{"formula": "Ge", "source": "measured", "heat capacity [J/(mol K)]": 23.23}
{"formula": "GaAs (300 K)", "source": "measured", "heat capacity [J/(mol K)]": 50.8}
{"formula": "AgI (298 K)", "source": "measured", "heat capacity [J/(mol K)]": 53.8}
{"formula": "RbCrCl3 (298 K)", "source": "measured", "heat capacity [J/(mol K)]": 131.1}
{"formula": "Zn (hcp)", "source": "measured", "heat capacity [J/(mol K)]": 25.7}
{"formula": "CuSO4(H2O)5 (298 K)", "source": "measured", "heat capacity [J/(mol K)]": 281.1}
{"formula": "Sn (white, 298 K)", "source": "measured", "heat capacity [J/(mol K)]": 27.3}
{"formula": "BiF3", "source": "measured", "heat capacity [J/(mol K)]": 86}
{"formula": "Na2UO4 (α, 298 K)", "source": "measured", "heat capacity [J/(mol K)]": 146.65}
{"formula": "Al2O3 (corundum, 298 K)", "source": "measured", "heat capacity [J/(mol K)]": 80}
{"formula": "Sn (historical 1819 data)", "source": "measured", "heat capacity [J/(mol K)]": 25.5}
{"formula": "CaSO4(H2O)0.5 (α, 298.15 K)", "source": "measured", "heat capacity [J/(mol K)]": 119.7}